K0.7Na0.3AlSi3O8 (hollandite-II, isothermal, high-pressure phase extrapolated to zero pressure, K'=4 and V0=239.4 A3 fixed, 300 K) by measurement -> bulk modulus 160 GPa
Fe3Al2(SiO4)3 (garnet, 298 K) by measurement -> bulk modulus 176 GPa
Al2O3 (R-3c, corundum (α), 300 K) by measurement -> bulk modulus 239 GPa
Mg2SiO4 (Fd-3m, spinel (ringwoodite), anhydrous, K' fixed at 4.8) by measurement -> bulk modulus 184 GPa